Experimental results

[measured] MgWO4 (ceramic, microwave frequency, sintered at 1050 C): static permittivity = 13.5
[measured] PbMg0.2367Nb0.4733Ti0.27Fe0.02O3 (film, at 1 kHz, approximate, (111)-preferred orientation film on Pt/Ti/SiO2/Si, annealed at 650 C, along [111]): static permittivity = 1300
[measured] ZnS (F-43m, zinc blende, 300 K): static permittivity = 7.45
[measured] La(Zn0.5Ti0.5)O3 (ceramic, at microwave frequency, sol-gel): static permittivity = 28.3
[measured] MgWO4 (epsilon11 component, at 5-500 kHz, 298 K): static permittivity = 18
[measured] LiNbO3 (along c, 298 K): static permittivity = 30
[measured] Sr3NbGa3Si2O14 (Ca3Ga2Ge4O14 type, in the basal plane): static permittivity = 12.4
[measured] BaTiO3 (ceramic, perovskite, maximum, at grain size about 0.9 um): static permittivity = 5000
[measured] BaWO4 (ceramic, microwave): static permittivity = 8.2
[measured] CaF2: static permittivity = 6.47
[measured] LiCl (290 K): static permittivity = 11.86
[measured] MgAl2O4 (Fd-3m, ceramic, spinel, microwave frequency, sintered at 1460 C): static permittivity = 8.75
[measured] SiO2 (amorphous, fused quartz, at 1 kHz, 298 K): static permittivity = 3.8
[measured] Bi4Ge3O12 (cubic, unclamped): static permittivity = 16
[measured] Ta2O5 (film, approximate value, capacitor dielectric film): static permittivity = 20
[measured] BeO (ceramic, substrate ceramic, at 1 MHz): static permittivity = 6.5
[measured] MgF2 (tetragonal, at 32.9 GHz): static permittivity = 5.165
[measured] TiO2 (tetragonal, in the basal plane): static permittivity = 85
[measured] S (rhombic, at 1 kHz, along [100], 298 K): static permittivity = 3.8
[measured] ZrTiO4 (ceramic, microwave frequency, polymeric precursor, 0.5 wt% Hf added): static permittivity = 36
[measured] Bi2Te2O8 (ceramic, microwave frequency, sintered in oxygen): static permittivity = 39
[measured] La2Ti2O7 (ceramic, perovskite layer, textured, free (unclamped), 298 K): static permittivity = 46
[measured] NaNbO3 (small AC field, antiferroelectric, along b, 298 K): static permittivity = 76
[measured] Al2O3 (film, CVD film): static permittivity = 10